Experimental results

composition & method & unit cell \\
\hline
Rb4SnS4 (cubic) & experiment & a = 13.42 Å \\
Y3Ni13B2 (P6/mmm, 298 K) & experiment & c = 10.89 Å \\